BaTiO3 (at 630 nm, tetragonal, along c, 298 K) was studied experimentally, and its refractive index equals 2.4.
As measured, Pb2O(CrO4) (C2/m, at 589 nm, phoenicochroite, least principal value) is found to have a refractive index of 2.4.
SiO2 (at 633 nm, along c) was studied experimentally, and its refractive index equals 1.6.
As measured, LiNbO3 (at 454.5 nm, lithium-rich, along c, 293 K) is found to have a refractive index of 2.3.
As measured, UO3(H2O) (Pbca, at 589 nm, β, middle principal value) is found to have a refractive index of 1.7.
C (Fd-3m, at 124 nm, diamond) was studied experimentally, and its refractive index equals 3.5.
As measured, ZnSe (at 4300 nm) is found to have a refractive index of 2.4.
As measured, (NH4)2HPO4 (at 589.6 nm, single value for anisotropic crystal) is found to have a refractive index of 1.5.